[experimental] Ge3N4 (298 K): formation enthalpy = -68.2 kJ/mol